- KAlSi3O8 (microcline, treated as monoclinic, 298 K): elastic constant C15 (experimental) -0.2 GPa
- CaMgSi2O6 (diopside): elastic constant C15 (experimental) 17 GPa